Experimental results

compound & method & band gap [eV] \\
\hline
AgGaS2 (298 K) & experiment & 2.76 \\
TiO2 & experiment & 3.01 \\